Measured properties

When Fe2P (Fe_I site, for Fe, 77 K) is measured, the hyperfine field is 110 kOe.

When CaFe3O5 (Cmcm, iron(II) site, for Fe, 90 K) is measured, the hyperfine field is 262 kOe.